Reported measurements

composition & method & Néel temperature [K] \\
\hline
PrRu2P2 & experiment & 25 \\
LuCrO3 (Cr sublattice ordering) & experiment & 113 \\
TlMnF4(H2O) (canted, weak ferromagnetism) & experiment & 8.1 \\
HoCu2Si2 (I4/mmm, ThCr2Si2 type) & experiment & 7 \\
NaFeF4 (crystalline) & experiment & 111.5 \\
DyH2 & experiment & 5 \\
CoSiF6(H2O)6 (low-temperature modification, weak ferromagnetism below transition) & experiment & 0.2 \\
TbFe2Si2 (polycrystal, Tb sublattice, in 5 kOe field) & experiment & 5.5 \\
CaFeAsH (coincident tetragonal-orthorhombic transition) & experiment & 113 \\
Dy (paramagnetic to helical transition) & experiment & 178 \\
NiS & experiment & 265 \\
MnFeO3 & experiment & 38 \\
CeAg2Si2 & experiment & 7.3 \\
HoPO4 (I41/amd, zircon type) & experiment & 1.4 \\
(NH4)2FeCl5(H2O) (Pnma, upper of two listed transition temperatures) & experiment & 7.25 \\
Cs2Mn3LiF12 (R-3, in applied field of a few tesla) & experiment & 3.6 \\